formula, source, melting point [°C]
"Ti3P (P42/n, Ti3P type, incongruent (peritectic))", lab-measured, 1760
SrC2, lab-measured, 1930
In (sample with under 0.1% Cd), lab-measured, 155
Cs2CrCl4, lab-measured, 564